Values from experiment

In the laboratory, ZrSiO4 (I41/amd, zircon) shows a formation enthalpy of -2033.4 kJ/mol. In the laboratory, Hg2(NO3)2(H2O)2 (monoclinic) shows a formation enthalpy of -868.2 kJ/mol.